{"formula": "CdGa2S4 (at 500 nm, in the basal plane)", "source": "lab-measured", "refractive index": 2.3}
{"formula": "CdHg(SCN)4 (at 633 nm, along c, 300 K)", "source": "lab-measured", "refractive index": 1.8}
{"formula": "CsPr(SO4)2(H2O)4 (P21/c, at 665 nm, middle principal value)", "source": "lab-measured", "refractive index": 1.5}
{"formula": "S (at 589 nm, middle principal value)", "source": "lab-measured", "refractive index": 2}
{"formula": "Cu2(AsO4)(OH) (at 589 nm, olivenite, natural, Tintic, least principal value)", "source": "lab-measured", "refractive index": 1.8}
{"formula": "SiO2 (at 589 nm, low-tridymite, synthetic, least principal value)", "source": "lab-measured", "refractive index": 1.5}
{"formula": "K5(UO2)2F9 (at 589 nm, greatest principal value)", "source": "lab-measured", "refractive index": 1.5}
{"formula": "MnO(OH) (at 671 nm, manganite, least principal value)", "source": "lab-measured", "refractive index": 2.2}
{"formula": "Si3N4 (amorphous, 293 K)", "source": "lab-measured", "refractive index": 2}
{"formula": "CsSi2AlO6 (at 589 nm)", "source": "lab-measured", "refractive index": 1.5}
{"formula": "Be3Al2Si6O18 (at 589 nm, beryl, aquamarine variety, average, in the basal plane)", "source": "lab-measured", "refractive index": 1.6}
{"formula": "GaP (at 600 nm, cubic -43m)", "source": "lab-measured", "refractive index": 3.3}
{"formula": "ZnO (powder, hexagonal, pigment)", "source": "lab-measured", "refractive index": 2}
{"formula": "CaI2 (Eu-doped)", "source": "lab-measured", "refractive index": 1.8}
{"formula": "ThOF2 (amorphous, film, at 550 nm, evaporated film)", "source": "lab-measured", "refractive index": 1.5}
{"formula": "SiO2 (amorphous, film, grown in 20 atm steam)", "source": "lab-measured", "refractive index": 1.5}
{"formula": "Al2O3 (R-3c, at 589 nm, corundum, ruby, approximate, in the basal plane)", "source": "lab-measured", "refractive index": 1.8}
{"formula": "Cr (at 1100 nm, polished bulk metal)", "source": "lab-measured", "refractive index": 5}
{"formula": "CsSm(SO4)2(H2O)4 (P21/c, at 665 nm, greatest principal value)", "source": "lab-measured", "refractive index": 1.6}
{"formula": "MgZr(PO4)2(H2O)4 (at 589 nm, greatest principal value)", "source": "lab-measured", "refractive index": 1.6}
{"formula": "TiO2 (P42/mnm, at 589 nm, rutile, in the basal plane)", "source": "lab-measured", "refractive index": 2.6}
{"formula": "HgS (at 589 nm, average of principal indices)", "source": "lab-measured", "refractive index": 3.1}
{"formula": "Mn3Al2Ge3O12 (Ia-3d, garnet)", "source": "lab-measured", "refractive index": 1.8}
{"formula": "(NH4)2Mg(SO4)2(H2O)6 (at 486 nm, least principal value)", "source": "lab-measured", "refractive index": 1.5}